{"formula": "Bi2Se3 (rhombohedral, 298 K)", "source": "measured", "thermal conductivity [W/(m K)]": 2.7}
{"formula": "TiO2 (ceramic, rough guide value, 673 K)", "source": "measured", "thermal conductivity [W/(m K)]": 3.8}
{"formula": "Cu0.686Zn0.314 (approximate, composition converted from wt%, 273 K)", "source": "measured", "thermal conductivity [W/(m K)]": 110}
{"formula": "PuO2 (293 K)", "source": "measured", "thermal conductivity [W/(m K)]": 9}
{"formula": "C (graphite, pyrolytic graphite, perpendicular to layers, along c, 1000 K)", "source": "measured", "thermal conductivity [W/(m K)]": 2}
{"formula": "Ru (in the basal plane, 273 K)", "source": "measured", "thermal conductivity [W/(m K)]": 110}
{"formula": "Ag (smoothed by polynomial fit in temperature, 200 K)", "source": "measured", "thermal conductivity [W/(m K)]": 432.21}
{"formula": "S (rhombic, 294 K)", "source": "measured", "thermal conductivity [W/(m K)]": 0.28}
{"formula": "Sr5(VO4)3F", "source": "measured", "thermal conductivity [W/(m K)]": 1.7}
{"formula": "Ti (573 K)", "source": "measured", "thermal conductivity [W/(m K)]": 17}
{"formula": "NiO (at theoretical density, 1273 K)", "source": "measured", "thermal conductivity [W/(m K)]": 4.48}
{"formula": "CdGeAs2 (I-42d, chalcopyrite, 300 K)", "source": "measured", "thermal conductivity [W/(m K)]": 4.8}
{"formula": "Th (α, 1300 K)", "source": "measured", "thermal conductivity [W/(m K)]": 59}
{"formula": "H2O (ice, representative solid-phase value)", "source": "measured", "thermal conductivity [W/(m K)]": 2.2}
{"formula": "C (graphite, along c, 273 K)", "source": "measured", "thermal conductivity [W/(m K)]": 6.4}
{"formula": "B2O3 (amorphous, 20 K)", "source": "measured", "thermal conductivity [W/(m K)]": 0.15}